{"formula": "Rh (enthalpy of atomization at 25 C, 298 K)", "source": "lab-measured", "cohesive energy [kJ/mol]": 577}
{"formula": "Cu (atomization energy)", "source": "lab-measured", "cohesive energy [kJ/mol]": 337.4}
{"formula": "Al (atomisation enthalpy at 298 K, 298 K)", "source": "lab-measured", "cohesive energy [kJ/mol]": 330}
{"formula": "Li (bcc, heat of atomization)", "source": "lab-measured", "cohesive energy [kJ/mol]": 159}
{"formula": "Rb (enthalpy of atomization at 25 C, 298 K)", "source": "lab-measured", "cohesive energy [kJ/mol]": 85.8}
{"formula": "Cs (enthalpy of formation of monatomic gas at 298 K, 298 K)", "source": "lab-measured", "cohesive energy [kJ/mol]": 77}
{"formula": "Tl (enthalpy of atomization at 298 K, 298 K)", "source": "lab-measured", "cohesive energy [kJ/mol]": 182}
{"formula": "Mo (enthalpy of atomization at 298.15 K, 298.15 K)", "source": "lab-measured", "cohesive energy [kJ/mol]": 658.1}
{"formula": "Po (atomisation enthalpy)", "source": "lab-measured", "cohesive energy [kJ/mol]": 144}
{"formula": "BaSO4 (enthalpy of atomisation at 298.15 K, 298 K)", "source": "lab-measured", "cohesive energy [kJ/mol]": 2929}
{"formula": "Fe (formation enthalpy of gaseous atoms at 25 C, 298 K)", "source": "lab-measured", "cohesive energy [kJ/mol]": 416}
{"formula": "Sc (standard enthalpy of atomisation at 298.15 K, 298 K)", "source": "lab-measured", "cohesive energy [kJ/mol]": 377.8}
{"formula": "Se (standard enthalpy of atomisation)", "source": "lab-measured", "cohesive energy [kJ/mol]": 227.1}
{"formula": "Al (Fm-3m, fcc, formation enthalpy of the atomic gas at 298 K, 298 K)", "source": "lab-measured", "cohesive energy [kJ/mol]": 329.7}
{"formula": "V (atomisation enthalpy at 298.15 K, 298 K)", "source": "lab-measured", "cohesive energy [kJ/mol]": 514.2}
{"formula": "Ag (heat of sublimation)", "source": "lab-measured", "cohesive energy [kJ/mol]": 284.9}